Measurements on Gd0.987Nd0.013VO4 (I41/amd, zircon, 1.3 at% Nd, along [011], 300 K) yield a thermal conductivity of 12 W/(m K).
Measurements on NaCl (298 K) yield a thermal conductivity of 5 W/(m K).
Measurements on W (400 K) yield a thermal conductivity of 159 W/(m K).
By experiment, one obtains for Yb0.29Fe0.76Co3.24Sb12.5 (Im-3, 3.4e+19 carriers per cm³, filled skutterudite, p-type, total, 300 K) a thermal conductivity of 2.5 W/(m K).